Reported measurements

| formula | bond length [Å], measured |
|---|---|
| MgHAsO4(H2O)4 (brassite, shorter As-O bonds; a longer one is listed separately, for As-O) | 1.67 |
| Na5P3O10 (central P to shared O, for P-O) | 1.61 |
| CaAl2Si2O8 (anorthite, mean of tetrahedron, site m0i0, for Si-O) | 1.615 |
| SmBa2Cu3O7 (Pmmm, orthorhombic, Cu(2)-O(2) in-plane bond, for Cu-O) | 1.958 |
| XeF2XeF4 (solid, in the XeF2 molecules, for Xe-F) | 2.01 |
| CrK(SO4)2(H2O)12 (bond with O...O 2.64 A, for O-H) | 1.03 |
| CoF2 (mean M-X distance, for Co-F) | 2.04 |
| NaNH2 (Fddd, shorter of two Na-NH2 distances, for Na-N) | 2.38 |
| KBi2 (Fd-3m, MgCu2 type, for K-Bi) | 3.94 |
| NaNO2 (for Na-N, 418 K) | 2.611 |
| GdCl3(H2O)6 (P2/c, monoclinic, O(3) site, for Gd-O) | 2.42 |
| Co (fcc, for Co-Co) | 2.52 |
| K2MnF5(H2O) (equatorial, for Mn-F) | 1.83 |
| BiVO4 (pucherite, shortest of several Bi-O distances, for Bi-O) | 2.2 |
| Ni81B19 (amorphous, mean pair distance in metallic glass, for B-Ni) | 2.11 |
| BaUO4 (uranyl bond, for U-O) | 1.9 |